{"formula": "Cu0.8041Zn0.1959 (solid solution)", "source": "experimental", "resistivity [μΩ cm]": 5.48}
{"formula": "Hg (solid, along c, 197 K)", "source": "experimental", "resistivity [μΩ cm]": 14.6}